Values from experiment

## TiO2 (rutile)
Measured results
density: 4.2 g/cm³

## GaCl3 (solid)
Measured results
density: 2.5 g/cm³

## Rh (printed as specific gravity)
Measured results
density: 12 g/cm³

## EuO (Fm-3m, halite)
Measured results
density: 8.2 g/cm³

## Np2S3
Measured results
density: 8.9 g/cm³

## Ag2Sr6FeSn4S16 (cubic, calculated from X-ray cell)
Measured results
density: 4.1 g/cm³

## Mg3Si2O5(OH)4 (chrysotile, natural asbestos fibre)
Measured results
density: 2.5 g/cm³

## V2S3 (288 to 298 K)
Measured results
density: 4.7 g/cm³

## Ca2Mn2B4O7(OH)6 (roweite)
Measured results
density: 2.9 g/cm³

## LiCdBO3 (P-6, hexagonal)
Measured results
density: 4.5 g/cm³

## Si3N4 (whisker, α or β not distinguished)
Measured results
density: 3.2 g/cm³

## Y3Al5O12 (Ia-3d, garnet, Nd-doped)
Measured results
density: 4.6 g/cm³